Measured properties

Task: give the experimental result for Cu((UO2)(PO4))2(H2O)8 (I4/mmm, torbernite).
Answer: unit cell a = 7.06 Å, c = 20.5 Å

Q: What unit cell has been measured for CuAl(SO4)2Cl(H2O)14 (aubertite)?
A: a = 6.282 Å, b = 13.192 Å, c = 6.26 Å.

Q: What unit cell has been measured for ZrP2 (PbCl2 type)?
A: a = 6.494 Å, b = 8.743 Å, c = 3.514 Å.

Task: give the experimental result for Ta3AlC2 (312 MAX phase).
Answer: unit cell a = 3.09 Å, c = 19.16 Å

Task: give the experimental result for Ca2Al(OH)6Cl.
Answer: unit cell a = 5.72 Å, c = 6.9 Å

Task: give the experimental result for TmGaCoO4 (R-3m, (1,1)-type).
Answer: unit cell a = 3.437 Å, c = 25.09 Å

Task: give the experimental result for Zr6Ni16Ge7 (Fm-3m, Mg6Cu16Si7 type).
Answer: unit cell a = 11.689 Å

Q: What unit cell has been measured for YbFeO3 (orthorhombic)?
A: a = 5.233 Å, b = 5.557 Å, c = 7.57 Å.

Q: What unit cell has been measured for LiNi0.333Co0.333Mn0.333O2 (R-3m, α-NaFeO2 type)?
A: a = 2.867 Å, c = 14.25 Å.

Task: give the experimental result for Th2Se3 (Sb2S3 type, Pnam setting).
Answer: unit cell a = 11.34 Å, b = 11.57 Å, c = 4.27 Å

Task: give the experimental result for ThCu2 (P6/mmm, AlB2 type).
Answer: unit cell a = 4.387 Å, c = 3.472 Å

Task: give the experimental result for NaKThF6 (P-3).
Answer: unit cell a = 6.307 Å, c = 7.891 Å

Q: What unit cell has been measured for Na7U2F15 (orthorhombic)?
A: a = 17.7 Å, b = 29.8 Å, c = 12.7 Å.

Q: What unit cell has been measured for (NbSe4)2I (I422, (TaSe4)2I type)?
A: a = 9.515 Å, c = 12.8 Å.

Task: give the experimental result for Sr(NO2)2 (cubic, high-temperature form).
Answer: unit cell a = 7.575 Å

Q: What unit cell has been measured for LaRu4B4 (P42/n, NdCo4B4 type)?
A: a = 7.541 Å, c = 4.012 Å.

Q: What unit cell has been measured for Ca9(HPO4)(PO4)5(OH) (calcium-deficient hydroxyapatite, Ca/P = 1.5, formula nominal)?
A: a = 9.442 Å, c = 6.875 Å.

Q: What unit cell has been measured for Li7NbO6 (powder, triclinic cell)?
A: a = 5.379 Å, b = 5.919 Å, c = 5.379 Å.

Q: What unit cell has been measured for Mn2Nb (P63/mmc, MgZn2 type (C14))?
A: a = 4.86 Å, c = 7.96 Å.

Q: What unit cell has been measured for Pd (polycrystal)?
A: a = 3.887 Å.

Task: give the experimental result for (Zn0.70Ni0.30)3(PO4)2 (powder, γ).
Answer: unit cell a = 7.505 Å, b = 8.316 Å, c = 5.056 Å

Q: What unit cell has been measured for N2H5NO3 (solid, monoclinic)?
A: a = 11.23 Å, b = 11.73 Å.

Q: What unit cell has been measured for Cu3BiS3 (high wittichenite, 623 K)?
A: a = 7.66 Å, b = 10.49 Å, c = 6.71 Å.

Q: What unit cell has been measured for Ca2MnO3.70F0.30 (I4/mmm, K2NiF4 type)?
A: a = 3.719 Å, c = 12 Å.

Q: What unit cell has been measured for RbCaF3 (Pm-3m, powder, cubic perovskite)?
A: a = 4.452 Å.

Q: What unit cell has been measured for ZnSnP2 (F-43m, sphalerite, disordered Zn/Sn)?
A: a = 5.651 Å.

Q: What unit cell has been measured for PtI4 (I41/a)?
A: a = 6.77 Å, c = 31.1 Å.

Task: give the experimental result for Al2O3 (κ, hexagonal, smaller of two reported cells).
Answer: unit cell a = 9.71 Å, c = 17.86 Å

Task: give the experimental result for FePt3 (Pm-3m, AuCu3 I type (L1_2)).
Answer: unit cell a = 3.858 Å

Task: give the experimental result for NiSi (MnP type).
Answer: unit cell a = 5.63 Å, b = 5.19 Å, c = 3.35 Å

Task: give the experimental result for Al2O3 (hexagonal, 298 K).
Answer: unit cell a = 4.759 Å

Q: What unit cell has been measured for UCo (UCo type)?
A: a = 6.355 Å.